Values from experiment

Ti2O3 (powder, diluted powder absorption) by measurement -> optical gap 0.1 eV
ZnO (film, reactively sputtered film, spectroscopic ellipsometry) by measurement -> optical gap 3.4 eV
GaP (F-43m, zincblende, absorption edge, 300 K) by measurement -> optical gap 2.2 eV
Si (amorphous, film, Tauc gap, high-pressure CVD from silane at 550-650 C, under 1% H, transmission) by measurement -> optical gap 1.5 eV
TiO2 (film, mixed anatase-rutile film, direct-transition plot, pulsed laser deposited at 700 C, UV-vis Tauc plot) by measurement -> optical gap 3.1 eV
ZnO (P63mc, film, wurtzite, direct, polycrystalline film 258 nm thick, Tauc plot, 298 K) by measurement -> optical gap 3.2 eV
CdS (film, direct; chemical bath, 0.7 mol/L ammonia, nanocrystalline, UV-vis Tauc plot) by measurement -> optical gap 2.4 eV
Ge2Se3 (amorphous) by measurement -> optical gap 1.8 eV
GaAs (optical absorption edge, 298 K) by measurement -> optical gap 1.4 eV
GaAs (film, 1e+17 carriers per cm³, p-type, solar cell absorber layer, external quantum efficiency edge) by measurement -> optical gap 1.4 eV
Si by measurement -> optical gap 1.1 eV
MoSe2 (monolayer, A exciton energy, spectroscopic ellipsometry) by measurement -> optical gap 1.6 eV
ZnO (P63mc, film, wurtzite, optical transmission) by measurement -> optical gap 3.3 eV
PbTe (indirect transitions, extrapolated absorption edge, optical absorption, 300 K) by measurement -> optical gap 0.3 eV
Ca2Al2SiO7 (powder, tetragonal, host absorption edge, undoped, diffuse reflectance) by measurement -> optical gap 5.7 eV
In2O3 (film, cubic, direct, spray-pyrolysed, 0.04 mol/l In in solution, Tauc plot) by measurement -> optical gap 3.2 eV